Reported measurements

GaP by measurement -> elastic constant C12 62.6 GPa
Fe (bcc, 520 K) by measurement -> elastic constant C12 135 GPa
Ag0.92In0.08 by measurement -> elastic constant C12 89 GPa
Nd3Ga5O12 (garnet, 293 K) by measurement -> elastic constant C12 111.55 GPa
Mg1.854Fe0.144SiO4 (olivine) by measurement -> elastic constant C12 66.4 GPa
TlBr (100 K) by measurement -> elastic constant C12 16.18 GPa
Fe3O4 (magnetite, 298 K) by measurement -> elastic constant C12 108 GPa
SiO2 (α-quartz, adiabatic, constant electric field, 298 K) by measurement -> elastic constant C12 7.04 GPa